| Crystal | Band gap (eV) |
|---|---|
| HfMo2 | 0 |
| In2Mo15Se19 | 0 |